Q: What resistivity has been measured for Cu (commercial purity, 293.15 K)?
A: 1.7241 μΩ cm.

Q: What resistivity has been measured for Cu0.480Ni0.520 (50 wt% Cu, 293 K)?
A: 50.05 μΩ cm.